composition & method & transverse speed of sound [m/s] \\
\hline
Cu (polycrystal) & experiment & 2286 \\
Si (along [100]) & experiment & 5844 \\
NaCl (halite) & experiment & 2630 \\
LaB6 (polarised along [001], along [110], 300 K) & experiment & 4335 \\
Sr (Fm-3m, fcc, 298 K) & experiment & 1530 \\
O2 (polycrystal, γ, 52 K) & experiment & 429 \\
Tc (P63/mmc, polycrystal, hcp, 298 K) & experiment & 3270 \\
Ca3TaGa3Si2O14 (langasite type, fast shear, along a) & experiment & 3266 \\
SN (slower transverse mode, along [020]) & experiment & 1200 \\
SiO2 (amorphous, fused silica) & experiment & 3814 \\
TiSe2 (P-3m1, T2 branch, along [100]) & experiment & 2740 \\
LiNbO3 (along 163° rotated y) & experiment & 4480 \\
SiO2 (amorphous, 293 K) & experiment & 3765 \\
GaPO4 (AT-cut plate, thickness shear mode, along normal to AT cut) & experiment & 2700 \\
SiO2 (amorphous, fused quartz, 298 K) & experiment & 3758 \\
Na0.5K0.5NbO3 (ceramic, poled ceramic, along poling axis, constant D (piezoelectrically stiffened), 298 K) & experiment & 3760 \\